Experimental results

## Sm2Fe17N2.5
Lab-measured results
Curie temperature: 476 °C

## Ni (fcc)
Lab-measured results
Curie temperature: 355 °C

## Co0.087Pd0.913 (annealed)
Lab-measured results
Curie temperature: 28 °C

## PrFe9.8B3.2 (amorphous, melt-spun, mostly amorphous)
Lab-measured results
Curie temperature: 280 °C

## Fe (purified iron, 0.05% impurities)
Lab-measured results
Curie temperature: 770 °C

## Co67Ni3Fe4Mo2B12Si12 (amorphous)
Lab-measured results
Curie temperature: 340 °C

## Fe3O4 (magnetite, mean of several sources)
Lab-measured results
Curie temperature: 580 °C

## Mn0.45Co0.10Al0.45 (Pm-3m, kappa phase (CsCl type))
Lab-measured results
Curie temperature: 195 °C

## MnAs (P63/mmc, B8_1)
Lab-measured results
Curie temperature: 47 °C

## FeCoNiMn0.25Al0.25 (polycrystal, fcc, as-cast)
Lab-measured results
Curie temperature: 805 °C

## Pr0.3Tb0.7Fe1.8Mn0.1 (Fd-3m, MgCu2 type cubic Laves, melt-spun ribbon annealed at 500 C)
Lab-measured results
Curie temperature: 366 °C

## Ni
Lab-measured results
Curie temperature: 361 °C

## Ba3Co1.35Zn0.65Fe24O41 (hexagonal ferrite)
Lab-measured results
Curie temperature: 390 °C

## Li0.6Zn0.2Ti0.2V0.1Fe1.9O4 (Fd-3m, ceramic, spinel)
Lab-measured results
Curie temperature: 448 °C

## Ni (polycrystal, fcc, 99.97% min purity commercial nickel)
Lab-measured results
Curie temperature: 358 °C

## Mn0.51Zn0.49Fe2O4
Lab-measured results
Curie temperature: 110 °C

## Ni0.6Fe2.4O4 (Fd-3m, spinel)
Lab-measured results
Curie temperature: 580 °C

## MgFe2O4 (Fd-3m, polycrystal, spinel, slowly cooled)
Lab-measured results
Curie temperature: 380 °C

## Gd
Lab-measured results
Curie temperature: 26 °C

## Pt0.62Mn0.38 (approximate value, composition approximate)
Lab-measured results
Curie temperature: 350 °C

## Sm2Fe17N3
Lab-measured results
Curie temperature: 477 °C

## Co (fcc)
Lab-measured results
Curie temperature: 1120 °C

## Ni0.64Zn0.36Fe2O4 (ceramic, spinel)
Lab-measured results
Curie temperature: 350 °C

## Nd2Fe7Co7B
Lab-measured results
Curie temperature: 627 °C

## Y2Co17
Lab-measured results
Curie temperature: 940 °C

## MnBi (polycrystal)
Lab-measured results
Curie temperature: 350 °C

## Co (99% pure)
Lab-measured results
Curie temperature: 1120 °C

## Ni (99% purity, annealed)
Lab-measured results
Curie temperature: 358 °C

## Co0.35Fe0.65 (approximate composition, typical value)
Lab-measured results
Curie temperature: 980 °C

## Fe0.773Al0.227
Lab-measured results
Curie temperature: 600 °C

## PtCo (permanent magnet alloy, nominal 76.7 wt% Pt)
Lab-measured results
Curie temperature: 480 °C

## MnFe2O4 (spinel)
Lab-measured results
Curie temperature: 330 °C